Laboratory data

Ba (3d3/2, for Ba) | experimental | core-level binding energy 795.5 eV
Pd (3p, higher-energy peak of the doublet, for Pd) | experimental | core-level binding energy 561 eV
Cr (3p3/2, for Cr) | experimental | core-level binding energy 42.2 eV
PbSe (Se 3d (3/2, 5/2 unresolved), for Se) | experimental | core-level binding energy 53.3 eV
Sb (4d3/2, for Sb) | experimental | core-level binding energy 33.44 eV
Pa (4f5/2, for Pa) | experimental | core-level binding energy 371 eV
In (3d5/2, foil, for In) | experimental | core-level binding energy 443.7 eV
Si ((100) face, 2p, p-type, lowest doped (7 ohm cm), hydrogen-passivated surface, for Si) | experimental | core-level binding energy 99.61 eV
PbS (Fm-3m, galena, 2p3/2, C 1s at 284.6 eV, for S, 298 K) | experimental | core-level binding energy 160.7 eV
CrO3 (powder, 1s, C 1s at 285 eV, for O) | experimental | core-level binding energy 530.7 eV
Cu31S16 (djurleite, Cu 2p, unleached mineral with minor Cu2S, for Cu) | experimental | core-level binding energy 932.6 eV
LiCoO2 (layered, 2p3/2, Co3+, for Co) | experimental | core-level binding energy 779.6 eV
Th (5d5/2, for Th) | experimental | core-level binding energy 88 eV
SnS (3d5/2, for Sn) | experimental | core-level binding energy 485.4 eV
Mg (2p, for Mg) | experimental | core-level binding energy 49.4 eV
In (3d3/2, relative to Fermi level, for In) | experimental | core-level binding energy 451.6 eV
Si3N4 (powder, Si 2p, SiN4 component, as-received powder, for Si) | experimental | core-level binding energy 101.42 eV
CeO2 (film, 3d5/2, lowest component of multiplet, C 1s at 284.6 eV, for Ce) | experimental | core-level binding energy 882 eV
KPF6 (3s, charging-corrected, relative to vacuum, for K) | experimental | core-level binding energy 37.2 eV
HgTe (4d3/2, relative to valence band top, for Te) | experimental | core-level binding energy 41.1 eV
ZrO2 (film, 3d5/2, surface oxide on Zr-C coating with 21 at.% C, for Zr, 298 K) | experimental | core-level binding energy 182.3 eV
Fe3P (P 2p, for P) | experimental | core-level binding energy 129.5 eV
Yb2O3 (5p, for Yb) | experimental | core-level binding energy 23 eV
Mo2C (3d5/2, for Mo) | experimental | core-level binding energy 228 eV